Reported measurements

SnCl2 (atomization energy from thermochemical data) | experimental | cohesive energy 207.9 kcal/mol
Ti (sublimation enthalpy to monatomic gas at 298 K, 298 K) | experimental | cohesive energy 112.7 kcal/mol
Ti (enthalpy of vaporization, solid to gaseous atoms) | experimental | cohesive energy 112.6 kcal/mol
AlP (atomization energy per formula unit) | experimental | cohesive energy 197.6 kcal/mol
P (white, enthalpy of atomisation at 298 K, 298.15 K) | experimental | cohesive energy 75.62 kcal/mol
Nb (enthalpy of atomization at 298 K, 298 K) | experimental | cohesive energy 172.4 kcal/mol
La (dhcp, heat of sublimation at 25 C, 298 K) | experimental | cohesive energy 103.08 kcal/mol
Ta | experimental | cohesive energy 186.9 kcal/mol